Measurements on Li2SO4(H2O) (monoclinic, 298 K) yield a piezoelectric coefficient d16 of -4.17 pC/N.